Nickel trialuminide is a metal ($E_g$ = 0 eV).

$E_g$(nickel aluminate) = 3.34 eV.